Laboratory data

Experiment gives HfC (ceramic, mean up to the stated temperature) a linear thermal expansion coefficient of 6.25 10⁻⁶/K.

Experiments find that Dy (along a, 297 K) has a linear thermal expansion coefficient of 7.1 10⁻⁶/K.

Experiment gives Hf (293 to 923 K) a linear thermal expansion coefficient of 5.73 10⁻⁶/K.

Experiments find that MgO (ceramic, 500 K) has a linear thermal expansion coefficient of 11 10⁻⁶/K.

Experiment gives Cr7C3 (298 K) a linear thermal expansion coefficient of 9.4 10⁻⁶/K.

Experiment gives HfB2 (P6/mmm) a linear thermal expansion coefficient of 6.8 10⁻⁶/K.

Experiments find that BeO (P63mc, wurtzite) has a linear thermal expansion coefficient of 8.8 10⁻⁶/K.

Experiments find that Ni (interpolated between 287 and 312 K, 300 K) has a linear thermal expansion coefficient of 12.59 10⁻⁶/K.

Experiments find that Al2O3 (1273 K) has a linear thermal expansion coefficient of 9.6 10⁻⁶/K.

Experiment gives Tm (in the basal plane, 400 K) a linear thermal expansion coefficient of 12 10⁻⁶/K.

Experiments find that Ti (commercially pure, grade 2) has a linear thermal expansion coefficient of 8 10⁻⁶/K.

Experiment gives Ca(Mg0.85Al0.15)(Si1.70Al0.30)O6 (augite) a linear thermal expansion coefficient of 9 10⁻⁶/K.